Laboratory data

compound	heat capacity (measured) [J/(mol K)]
Dy (298 K)	27.71
Ba (II, 298 K)	26.4
Ba3(AsO4)2 (298.15 K)	257.2
Cu (300 K)	24.5
Y3Al5O12 (Nd-doped laser crystal)	350
SiO2 (amorphous, fused quartz, 300 K)	44.61
CaMg(CO3)2 (dolomite, mean over range, 291 to 320 K)	159
CaC2 (298 K)	62.42
Sn (approximate)	27.3
Al2O3	83.5
Rb2CO3 (mean over range, previously fused, 291 to 320 K)	119
Fe (mean over the temperature range, 296 to 373 K)	27.15
W (mean over 0-100 C, 273 to 373 K)	23.9
Th3N4 (298 K)	155.9
Na2O2 (94.0% pure sample, corrected for impurities, 298.16 K)	89.28
Ta (mean over 0-100 C, 273 to 373 K)	25.7
Al2O3 (corundum, 298 K)	79.5
ZrB2	44.3
BAs (F-43m, zincblende, 300 K)	31.4
Ni (moderate temperatures, up to 400 F)	27
Al (99.5% purity, 293 K)	24.2
Sm (rhombohedral, 293 K)	31
Mg(OH)Cl (298 K)	74.1
K (291 K)	31.1